- K (polycrystal, 200 K): resistivity (measured) 4.26 μΩ cm
- Nb (Im-3m, bcc, 298 K): resistivity (measured) 14.9 μΩ cm
- Nb12O29 (ceramic, sintered, 300 K): resistivity (measured) 4000 μΩ cm
- Al (film, evaporated thin film): resistivity (measured) 3 μΩ cm
- LiSn (electrical conductivity, 423 K): resistivity (measured) 35.1 μΩ cm
- Al0.998Si0.002 (polycrystal, solid solution, solution treated at 500 C and water quenched, 293 K): resistivity (measured) 2.65 μΩ cm
- Au0.188Pd0.812 (100 K): resistivity (measured) 14.94 μΩ cm
- Sb (conductivity, 83 K): resistivity (measured) 10.5 μΩ cm
- Ti (polycrystal, conductivity, >99% pure, annealed, 298 K): resistivity (measured) 50 μΩ cm
- Ni (99% purity, annealed): resistivity (measured) 7 μΩ cm
- Mo (polycrystal, commercial purity, 298 K): resistivity (measured) 5.7 μΩ cm
- Nb (printed as conductivity, 273 K): resistivity (measured) 15.2 μΩ cm
- Ce5Si3 (293 K): resistivity (measured) 222 μΩ cm
- Ba (291 K): resistivity (measured) 40 μΩ cm
- Ag (600 K): resistivity (measured) 3.53 μΩ cm
- W (2000 K): resistivity (measured) 59.4 μΩ cm